Experimental results

When Fe0.780Al0.220 (for Fe, 1350 to 1500 K) is measured, the effective paramagnetic moment is 3.39 μB. Researchers measured Tb5Si3Ge (Pnma, polycrystal, Gd5Si4 type, for Tb) and found that its effective paramagnetic moment is 10.23 μB. Researchers measured Nd2(SO4)3 (for Nd, 300 to 673 K) and found that its effective paramagnetic moment is 3.47 μB. When TbH2.10 (for Tb) is measured, the effective paramagnetic moment is 9.4 μB. When MnMoO4 (for Mn, 293 K) is measured, the effective paramagnetic moment is 5.42 μB. Researchers measured YbNi4B (for Yb) and found that its effective paramagnetic moment is 3.95 μB. Researchers measured Cr0.907Co0.093 (for Co) and found that its effective paramagnetic moment is 2 μB. When Fe0.05NbSe2 (powder, 2H, for Fe) is measured, the effective paramagnetic moment is 3.2 μB. Researchers measured ReCl5 (from chi*T at the stated temperature, no Weiss correction, for Re, 77 K) and found that its effective paramagnetic moment is 1.27 μB. Researchers measured VF4NH3 (room-temperature moment, for V, 298 K) and found that its effective paramagnetic moment is 1.83 μB. When Mn0.0594Cu0.9406 (slow-cooled solid solution, for Mn) is measured, the effective paramagnetic moment is 4.9 μB. Researchers measured K2RuCl6 (low-spin, for Ru, 300 K) and found that its effective paramagnetic moment is 2.7 μB.